Laboratory data

As measured, Rh2Mn5Bi4 (face-centred cubic) is found to have a unit cell of a = 12.31 Å. Ba7.77Ga14.55Si31.69 (Pm-3n, polycrystal, type-I clathrate, 298 K) was studied experimentally, and its unit cell equals a = 10.544 Å. HgCr2Se4 (Fd-3m, spinel) was studied experimentally, and its unit cell equals a = 10.743 Å. TbCo0.6Ni0.4 (I41/amd, MoB type) was studied experimentally, and its unit cell equals a = 3.92 Å, c = 20.96 Å. As measured, Zr91Sc16Y2O209 (t' (tetragonal), pseudo-cubic fluorite-type cell) is found to have a unit cell of a = 5.092 Å, c = 5.128 Å. GaSbS2Se (monoclinic) was studied experimentally, and its unit cell equals a = 10.31 Å, b = 8.07 Å, c = 6.63 Å. CuSi2P3 (ZnS structure) was studied experimentally, and its unit cell equals a = 5.26 Å. InVO4 was studied experimentally, and its unit cell equals a = 5.75 Å, b = 8.55 Å, c = 6.6 Å. K2Pd(SO3)2(H2O) was studied experimentally, and its unit cell equals a = 7.037 Å, b = 14.749 Å, c = 7.441 Å. As measured, SiC (R3m, 51R) is found to have a unit cell of a = 3.08 Å, c = 129 Å. SrSi (CaSi type) was studied experimentally, and its unit cell equals a = 4.83 Å, b = 11.33 Å, c = 4.04 Å. As measured, Nb0.329Ni0.145Al0.526 (P63/mmc, polycrystal, MgZn2-type Laves) is found to have a unit cell of a = 4.984 Å, c = 8.252 Å.